Experimental results

Ca2ZnN2 (I4/mmm) was studied experimentally, and its unit cell equals a = 3.583 Å, c = 12.658 Å.
As measured, CuCeS2 (monoclinic) is found to have a unit cell of a = 6.47 Å, b = 6.88 Å, c = 7.25 Å.
As measured, AlP (F-43m, film, zincblende, epitaxial film on GaP, 298 K) is found to have a unit cell of a = 5.463 Å.
CaSnO3 (orthorhombic perovskite) was studied experimentally, and its unit cell equals a = 5.518 Å, b = 7.884 Å, c = 5.664 Å.
As measured, Zn3(BO3)2 is found to have a unit cell of a = 23.406 Å, b = 5.048 Å, c = 8.381 Å.
Cd4SiS6 (monoclinic) was studied experimentally, and its unit cell equals a = 12.34 Å.
As measured, Ag3Pb2Sb3S8 (diaphorite, monoclinic) is found to have a unit cell of b = 17.914 Å.
As measured, CdF2 (Fm-3m, powder, CaF2 type, 303 K) is found to have a unit cell of a = 5.398 Å.
As measured, NH4NO3 (II (tetragonal), phase stable 84 to 123 C) is found to have a unit cell of a = 5.75 Å.
PuC0.94 (Fm-3m, NaCl type, in equilibrium with Pu2C3) was studied experimentally, and its unit cell equals a = 4.973 Å.
As measured, ErGaMgO4 (R-3m, (1,1)-type) is found to have a unit cell of a = 3.433 Å, c = 25.12 Å.
As measured, As2O3 (claudetite) is found to have a unit cell of a = 5.339 Å, b = 12.984 Å, c = 4.54 Å.
YB61.75 (Fm-3c, congruently melting composition) was studied experimentally, and its unit cell equals a = 23.445 Å.
As measured, ZnSe (zincblende, 300 K) is found to have a unit cell of a = 5.67 Å.
C (P63/mmc, hexagonal diamond) was studied experimentally, and its unit cell equals a = 2.52 Å.
As measured, NiIn (P6/mmm, CoSn type (B35)) is found to have a unit cell of a = 5.25 Å.